iridium diphosphide (IrP2)
Band gap: 1.1 eV

CeIrSi3
Band gap: 0 eV